Laboratory data

Cu3HoS3 (P-3, trigonal) by measurement -> density 5.96 g/cm³
InS (orthorhombic) by measurement -> density 5.18 g/cm³
Ca3Al2O6 (Pm-3m, cubic, E9_1 type) by measurement -> density 3.02 g/cm³
TlAlF4 by measurement -> density 6.1 g/cm³
Zn3(PO4)2(H2O)4 (α-hopeite) by measurement -> density 3.04 g/cm³
CuNb2O6 by measurement -> density 5.6 g/cm³
C (graphite, from specific gravity) by measurement -> density 2.25 g/cm³
CsI (Tl-doped phosphor) by measurement -> density 4.52 g/cm³